Laboratory data

compound	Curie temperature (experimental) [K]
Cr2Se3 (monolayer, approximate, weak ferromagnetism, MBE-grown)	200
GdFeNi4	480